According to lab measurements, NbCl5 has a formation enthalpy of -798 kJ/mol.
According to lab measurements, Ta2C (298 K) has a formation enthalpy of -197.5 kJ/mol.